{"formula": "HgS (α (cinnabar))", "source": "lab-measured", "unit cell": "a = 4.142 Å, c = 9.489 Å"}
{"formula": "TiN0.82 (Fm-3m, rock-salt (NaCl type), 45.1 at.% N, 298 K)", "source": "lab-measured", "unit cell": "a = 4.234 Å"}
{"formula": "Pu (I4/mmm, δ′, bct, 723 K)", "source": "lab-measured", "unit cell": "a = 3.326 Å, c = 4.463 Å"}
{"formula": "MnDy4S7 (monoclinic, Y5S7 type)", "source": "lab-measured", "unit cell": "a = 12.679 Å, b = 3.804 Å, c = 11.448 Å"}
{"formula": "LiNb6O15F (orthorhombic)", "source": "lab-measured", "unit cell": "a = 16.64 Å, b = 3.96 Å, c = 8.89 Å"}
{"formula": "LiNbO3 (trigonal)", "source": "lab-measured", "unit cell": "a = 5.138 Å, c = 13.848 Å"}
{"formula": "Al6Si2O13 (mullite)", "source": "lab-measured", "unit cell": "b = 7.681 Å, c = 2.885 Å"}
{"formula": "LaGaO3 (perovskite, cubic perovskite cell)", "source": "lab-measured", "unit cell": "a = 3.9 Å"}
{"formula": "GdF3 (orthorhombic YF3 type)", "source": "lab-measured", "unit cell": "a = 6.57 Å, b = 6.984 Å, c = 4.393 Å"}
{"formula": "Cu6Hg3As4S12 (aktashite)", "source": "lab-measured", "unit cell": "a = 13.73 Å, c = 9.329 Å"}
{"formula": "LaGa2Al2 (I4/mmm, BaAl4 type, approximate composition, end of homogeneity range)", "source": "lab-measured", "unit cell": "a = 4.276 Å, c = 11.16 Å"}
{"formula": "KAlSi3O8 (sanidinized orthoclase, heat-treated at 1000 C, Al/Si order index 5%)", "source": "lab-measured", "unit cell": "a = 8.564 Å, b = 13.03 Å, c = 7.175 Å"}
{"formula": "MnCo (fcc, annealed)", "source": "lab-measured", "unit cell": "a = 3.59 Å"}
{"formula": "Sr (P63/mmc, hcp, at the fcc-hcp transition, 521 K)", "source": "lab-measured", "unit cell": "a = 4.319 Å, c = 7.064 Å"}
{"formula": "Nd2SiO5 (RE2[SiO4]O structure type A)", "source": "lab-measured", "unit cell": "a = 9.25 Å, b = 7.258 Å, c = 6.886 Å"}
{"formula": "Al6Si2O13 (mullite, phase in sintered bauxite tailings, 1100-1200 C)", "source": "lab-measured", "unit cell": "a = 7.538 Å, b = 7.681 Å, c = 2.879 Å"}